Measured properties

Tl2O3 (4f7/2, scraped in vacuum, for Tl) was studied experimentally, and its core-level binding energy equals 117.4 eV.

YbH2.6 (3d5/2, 4f14 component, mixed valence, for Yb) was studied experimentally, and its core-level binding energy equals 1521.9 eV.

As measured, ZrO2 (O 1s, referenced to adventitious C 1s at 284.6 eV, for O) is found to have a core-level binding energy of 529.9 eV.

As measured, Dy (4d, unsplit, for Dy) is found to have a core-level binding energy of 154 eV.

Al (2s, relative to Fermi level, for Al) was studied experimentally, and its core-level binding energy equals 117.9 eV.

As measured, Bi2WO6 (powder, 4f7/2, C 1s at 284.8 eV, for Bi) is found to have a core-level binding energy of 159.2 eV.

Ba7Nb3.8Mo1.2O20.1 (P-3m1, 7H polytype, 3d3/2, hydrated sample, for Nb, 298 K) was studied experimentally, and its core-level binding energy equals 210.5 eV.

As measured, SiO2 (amorphous, film, 2p, native oxide on Si, for Si) is found to have a core-level binding energy of 103.88 eV.

As measured, KF (3p, for K) is found to have a core-level binding energy of 17.4 eV.

Hf (4f7/2, for Hf) was studied experimentally, and its core-level binding energy equals 14 eV.

As measured, NiO (film, 2p3/2 main component, film deposited at 7.4% O2, C 1s at 284.8 eV, for Ni) is found to have a core-level binding energy of 853.73 eV.

As measured, Sr (4p1/2, for Sr) is found to have a core-level binding energy of 21.4 eV.

Eu (4p3/2, for Eu) was studied experimentally, and its core-level binding energy equals 257 eV.

As measured, FeS2 (Pa-3, pyrite, 2p3/2, C 1s at 284.6 eV, for S, 298 K) is found to have a core-level binding energy of 162 eV.

Zn (M2,3 (3p), for Zn) was studied experimentally, and its core-level binding energy equals 87 eV.

As measured, Tm (5p1/2, for Tm) is found to have a core-level binding energy of 31.8 eV.

Tl2CaBa2Cu2O8 (ceramic, 4f5/2, C1s at 285.0 eV, sample about 80% this phase, for Tl) was studied experimentally, and its core-level binding energy equals 122.3 eV.

SrRuO3 (film, 1s, lattice oxygen, Ru-deficient film, for O) was studied experimentally, and its core-level binding energy equals 529.2 eV.

As measured, LiNi0.78Co0.1Mn0.1Cr0.02O2 (2p3/2, fitted Mn4+ component, C 1s = 284.6 eV, for Mn) is found to have a core-level binding energy of 642.5 eV.

Tm2O3 (1s, referenced to C 1s at 285.0 eV, for O) was studied experimentally, and its core-level binding energy equals 529.6 eV.

Na2SnO3 (3d5/2, for Sn) was studied experimentally, and its core-level binding energy equals 486.7 eV.

As measured, U (4d3/2, for U) is found to have a core-level binding energy of 778.5 eV.

Si3N4 (amorphous, 2p, amorphous phase in W-Si-N film with 2.6 at.% Si, for Si) was studied experimentally, and its core-level binding energy equals 101.8 eV.

Ag (3d5/2, for Ag) was studied experimentally, and its core-level binding energy equals 368.4 eV.